Ba10Co0.25Ta7.9O30 (ceramic, at microwave frequency) | lab-measured | static permittivity 29.7
NaCl (ceramic, microwave frequency, cold sintered at room temperature, about 94.5% dense) | lab-measured | static permittivity 5.55
Yb2O3 (film, cubic, thin film) | lab-measured | static permittivity 12
Cd0.8Zn0.2Te (298 K) | lab-measured | static permittivity 11
ZnS (P63mc, wurtzite, in the basal plane, 300 K) | lab-measured | static permittivity 9.6
Al2O3 (ceramic, at 1 MHz, typical commercial alumina, 298 K) | lab-measured | static permittivity 9
PrAlO3 (ceramic, at 10 GHz) | lab-measured | static permittivity 23.2
Tb(Ti0.5W0.5)O4 (ceramic, at 6.6 GHz) | lab-measured | static permittivity 19.05
SiO2 (silica) | lab-measured | static permittivity 3.8
Al2O3 (sapphire, at 1 MHz, higher of two principal values) | lab-measured | static permittivity 11.6
Ba0.75Sr0.25TiO3 (film, 60 nm thick film, Pt electrodes) | lab-measured | static permittivity 400
CdBr2 (R-3m, C19, low frequency) | lab-measured | static permittivity 8.6
Ta2O5 (amorphous, film, anodic oxide film) | lab-measured | static permittivity 28
AgCl (Fm-3m, NaCl type) | lab-measured | static permittivity 12.3
Mg5Nb4O15 (ceramic, microwave frequency, phase pure) | lab-measured | static permittivity 11
Mg3(VO4)2 (ceramic, microwave frequency) | lab-measured | static permittivity 9.4
SiO2 (quartz, constant stress, along c) | lab-measured | static permittivity 4.64
(NH4)2SO4 (deuterated (ND4), along a, 298 K) | lab-measured | static permittivity 9
BaTiO3 (ceramic, poled ceramic, along poling axis, constant strain (clamped)) | lab-measured | static permittivity 1260
AgCl (at 1 MHz, 298 K) | lab-measured | static permittivity 11.2
BP (298 K) | lab-measured | static permittivity 11.6
BaTiO3 (along polar axis, constant stress (free), along c) | lab-measured | static permittivity 168
MgO (77 K) | lab-measured | static permittivity 9.7
Cu2O (Pn-3m) | lab-measured | static permittivity 7.5
SiO2 (amorphous, fused quartz) | lab-measured | static permittivity 3.75
Mg2SiO4 (forsterite, at 1 MHz, 298 K) | lab-measured | static permittivity 6.22
LaAlO3 (microwave) | lab-measured | static permittivity 23.4
Mg2Hf5O12 (film, polycrystalline single-phase film) | lab-measured | static permittivity 22
MgF2 (film, evaporated film, 298 K) | lab-measured | static permittivity 6.5
CuCl (F-43m, sphalerite) | lab-measured | static permittivity 9.5
BaTiO3 (representative value, very low audio frequency, 298 K) | lab-measured | static permittivity 1200
Sm0.5Li0.25Na0.25TiO3 (perovskite, at 10 GHz) | lab-measured | static permittivity 90